Measured properties

compound	Seebeck coefficient (measured) [μV/K]
Pb0.99965In0.00035Te0.99965I0.00035 (polycrystal, 6.6e+18 carriers per cm³, n-type, spark plasma sintered, 300 K)	-168
Cr (200 K)	11.8
ZrC0.718	-0.7
SnSe (4e+19 carriers per cm³, Na-doped, p-type, carrier density at 300 K, 773 K)	300
Cu (500 K)	3.07
Yb0.1Co4Sb12 (2e+20 carriers per cm³, skutterudite, nominal composition, measured void occupancy 7.6%)	-177
GdC2 (293 K)	-7.35
Au (1273.1 K)	4.07
CuCr2S4 (Fd-3m, spinel, 298 K)	16
GaN (film, 6e+18 carriers per cm³, n-type, Si-doped, in the basal plane, 300 K)	-99
Mo (273 K)	4.57
Nb (80 K)	3.09